Strontium niobium oxynitride (SrNbO2N) has a 1.8 eV gap. How wide is the gap in BC2N? It's approximately 2.0 eV.